Experimental results

Measurements on MgSO4 (at 589 nm, single value listed) yield a refractive index of 1.56.